Values from experiment

- ZnGeP2 (I-42d, at 1060 nm, d14): second-harmonic coefficient (experimental) 75 pm/V
- Ba2NaNb5O15 (d31): second-harmonic coefficient (experimental) -14.6 pm/V